composition, source, defect level above the valence band [eV]
"Si (ion-implanted impurity, level unstable at room temperature, for O)", measured, 0.41
"GaP (single donor (0/+), electron-irradiated, tentative assignment, for Ga vacancy)", measured, 0.64
"Ge (acceptor, for Cu)", measured, 0.4
"Si (metastable defect, for interstitial Fe-substitutional Al pair)", measured, 0.13